Laboratory data

As measured, Na (Im-3m, bcc, 85 to 290 K) is found to have a volume thermal expansion coefficient of 186 10⁻⁶/K. SiO2 (amorphous, vitreous, approximate value, 298 K) was studied experimentally, and its volume thermal expansion coefficient equals 1.4 10⁻⁶/K. Fe2SiO4 (Pnma, fayalite) was studied experimentally, and its volume thermal expansion coefficient equals 26.1 10⁻⁶/K. As measured, P (yellow, 298 K) is found to have a volume thermal expansion coefficient of 375 10⁻⁶/K. Ca3Al2Si3O12 (Ia-3d, grossular, 298 to 948 K) was studied experimentally, and its volume thermal expansion coefficient equals 26.9 10⁻⁶/K. As measured, NaCl (100 K) is found to have a volume thermal expansion coefficient of 75.8 10⁻⁶/K. Mg2SiO4 (Pnma, forsterite, 1700 K) was studied experimentally, and its volume thermal expansion coefficient equals 46.2 10⁻⁶/K. As measured, S is found to have a volume thermal expansion coefficient of 183 10⁻⁶/K.